Reported measurements

- InAs0.145Sb0.855 (film, at Fermi level 5.3 meV, extrapolated to zero field): electron mass (measured) 0.0105 m_e
- Cd3(As0.8P0.2)2 (1.6e+18 carriers per cm³, density-of-states, at the Fermi level, not band bottom, 90 K): electron mass (measured) 0.038 m_e
- GaAs (Gamma minimum, isotropic, 300 K): electron mass (measured) 0.063 m_e
- BaSnO3 (film, 7.6e+20 carriers per cm³, La-doped, degenerate, at Fermi level): electron mass (measured) 0.36 m_e
- CdS (at Γ): electron mass (measured) 0.2 m_e
- CuCl (F-43m, zinc blende): electron mass (measured) 0.42 m_e
- InAs (3e+16 carriers per cm³, n-type): electron mass (measured) 0.025 m_e
- GaAs (probably density-of-states): electron mass (measured) 0.068 m_e
- Ge (from phosphorus donor 2p± level splitting, transverse, 4.2 K): electron mass (measured) 0.077 m_e
- ZnTe (3.5 K): electron mass (measured) 0.122 m_e
- GaAs (film, n-type VPE, ND 4.33e14 cm-3, cyclotron mass at 119 um, about 61 kOe): electron mass (measured) 0.0677 m_e
- HgTe: electron mass (measured) 0.03 m_e